compound & method & transverse speed of sound [km/s] \\
\hline
H2O (hexagonal, polarised along [001], along [100], 257 K) & experiment & 1.84 \\
Mo (293 K) & experiment & 3.4 \\
CaMgSi2O6 (diopside, displacement along [100], along [011]) & experiment & 4.19 \\
NH4Br (solid, along [100], 293 K) & experiment & 1.68 \\
V (polarized along [1-10], along [110], 293 K) & experiment & 3.011 \\